YH2 (298 K) | measured | heat capacity 8.2 cal/(mol K)
SiO2 (quartz, 298 K) | measured | heat capacity 11 cal/(mol K)
Ir2S3 (298 K) | measured | heat capacity 26 cal/(mol K)
AgO (298 K) | measured | heat capacity 11 cal/(mol K)
Al6Si2O13 (mullite, 298 K) | measured | heat capacity 78 cal/(mol K)
BaZrO3 (298 K) | measured | heat capacity 24 cal/(mol K)
HgS (red, 298 K) | measured | heat capacity 11 cal/(mol K)
ZnS (P63mc, wurtzite, 298 K) | measured | heat capacity 11 cal/(mol K)
As (α, grey, 298 K) | measured | heat capacity 5.9 cal/(mol K)
CsAl(SO4)2(H2O)12 (298 K) | measured | heat capacity 148 cal/(mol K)
TiCl3 (298 K) | measured | heat capacity 23 cal/(mol K)
Fe7S8 (293 K) | measured | heat capacity 95 cal/(mol K)
SiO2 (cristobalite (low-temperature form), 298 K) | measured | heat capacity 11 cal/(mol K)
RuSe2 (298 K) | measured | heat capacity 17 cal/(mol K)
PuS (298 K) | measured | heat capacity 13 cal/(mol K)
CuI (298 K) | measured | heat capacity 12 cal/(mol K)